Measured properties

compound	volume thermal expansion coefficient (experimental) [10⁻⁶/K]
LiF (298 K)	98.7
NaCl (293 K)	121.2
KMg3AlSi3O10(OH)2 (phlogopite)	33
Al (approximate, 850 K)	105
Na0.05Ca0.95Al1.95Si2.05O8 (plagioclase, 293 K)	12
Na2CO3(H2O)10 (85 to 290 K)	156.3
SiO2 (amorphous, 273 to 1273 K)	1.62
Fe3O4 (magnetite, above Curie temperature, 843 to 1273 K)	50.1